Researchers measured GdCo4B (P6/mmm, CeCo4B type) and found that its Curie temperature is 505 K. Researchers measured Sc2FeRu2Rh3B2 (approximate) and found that its Curie temperature is 300 K. When Nd2Fe14BH3.2 is measured, the Curie temperature is 630 K. When Fe4N (γ') is measured, the Curie temperature is 761 K. When Ni50Mn25Ga25 (austenite) is measured, the Curie temperature is 380 K. When Gd5Si2Ge2 (approximate) is measured, the Curie temperature is 278 K. Researchers measured CrFeCoNiPd (approximate value) and found that its Curie temperature is 200 K. When Sm3Fe5O12 (Ia-3d, garnet) is measured, the Curie temperature is 578 K. Researchers measured Fe5GeTe2 (film, bilayer, MBE grown) and found that its Curie temperature is 229 K. When Dy (hcp) is measured, the Curie temperature is 85 K. When Dy0.8Ho0.2Al2 (in a field of 19 kOe) is measured, the Curie temperature is 66 K. When Dy3CoFe3GeO12 is measured, the Curie temperature is 350 K. Researchers measured La0.7Ca0.3MnO3 (ceramic, approximate value) and found that its Curie temperature is 260 K. When La0.6Sr0.4Fe0.15Mn0.85O3 (polycrystal) is measured, the Curie temperature is 187 K. When Ni is measured, the Curie temperature is 620 K. When Ca2NiReO6 (double perovskite) is measured, the Curie temperature is 140 K. Researchers measured DyCo2Fe2B and found that its Curie temperature is 663 K. When Nd0.7Sr0.3MnO3 is measured, the Curie temperature is 250 K. When GdCl3 (hexagonal) is measured, the Curie temperature is 2.214 K. When Gd (α) is measured, the Curie temperature is 290 K. Researchers measured La1.2Sr1.8Mn2O7 (approximate) and found that its Curie temperature is 120 K. When CrSBr (monolayer) is measured, the Curie temperature is 146.5 K. Researchers measured Ni3Ga (fcc, ordered, doped with 0.1 at.% Fe) and found that its Curie temperature is 28 K. When Ni3Al (Pm-3m, polycrystal, Cu3Au type, approximate) is measured, the Curie temperature is 41 K.